Laboratory data

Ti (polycrystal, annealed, commercial purity) | lab-measured | Poisson's ratio 0.36
ZnS (Cleartran grade) | lab-measured | Poisson's ratio 0.28
MoSi2 (tetragonal) | lab-measured | Poisson's ratio 0.17